Experimental results

Experiments find that Zr (Im-3m, polycrystal, β, second of two Arrhenius terms, for Mo, 1173 to 1908 K) has an activation energy of diffusion of 69 kcal/mol. Experiments find that Ti (polycrystal, β, for Sc, 1192 to 1563 K) has an activation energy of diffusion of 33 kcal/mol. Experiment gives Y2O3 (chemical diffusion, from oxidation of the metal in air, for O) an activation energy of diffusion of 44 kcal/mol. Experiment gives Cu (for As) an activation energy of diffusion of 42 kcal/mol. Experiments find that Cu0.525Zn0.475 (Im-3m, β, A2 bcc, 47-48 at% Zn, disordered, for Sb, 771 to 867 K) has an activation energy of diffusion of 24 kcal/mol. Experiment gives Al0.507Ni0.493 (for Co, 1323 to 1623 K) an activation energy of diffusion of 81 kcal/mol. Experiment gives MgO (interdiffusion Cr2O3-MgO, extrinsic, migration energy, for Cr) an activation energy of diffusion of 67 kcal/mol. Experiments find that U (Im-3m, polycrystal, γ, for Cr, 1070 to 1310 K) has an activation energy of diffusion of 24 kcal/mol.